composition & method & thermal conductivity [W/(m K)] \\
\hline
Bi2Te3 (film, lattice part, electronic part subtracted by Wiedemann-Franz with L = 1.5e-8 V2/K2, in film plane, 300 K) & experiment & 0.85 \\
Al (approximate) & experiment & 222 \\
Be3Al2Si6O18 (P6/mcc, beryl, natural aquamarine, along c, 311 K) & experiment & 5.5 \\
Ge (diamond) & experiment & 60.7 \\
Ge (600 K) & experiment & 27 \\
BaSO4 (barite, along c, 298 K) & experiment & 1.48 \\
Al (99.5% pure, 300 K) & experiment & 220 \\
ThO2 (ceramic, 673 K) & experiment & 5.8 \\
Cs (polycrystal, 173.2 K) & experiment & 37 \\
NaCl (373 K) & experiment & 4.23 \\
Ti2SC (lattice part, approximate, 298 K) & experiment & 30 \\
Yb2Zr2O7 (ceramic, fluorite, corrected to full density, 673 K) & experiment & 1.61 \\
Al (Fm-3m, fcc, 293 K) & experiment & 222 \\
Cr (298 K) & experiment & 92 \\
Ca0.9Yb0.1MnO3 (polycrystal, 1000 K) & experiment & 1.6 \\
Mg2Al4Si5O18 (cordierite, 773 K) & experiment & 2 \\